According to lab measurements, Ti (fully dense, 0% porosity) has a Young's modulus of 105 GPa.
In the laboratory, Ti (α (hcp), along c, 298 K) shows a Young's modulus of 145 GPa.
According to lab measurements, Zn (polycrystal, rolled sheet) has a Young's modulus of 82.737 GPa.
According to lab measurements, Au (commercial purity, 298 K) has a Young's modulus of 77 GPa.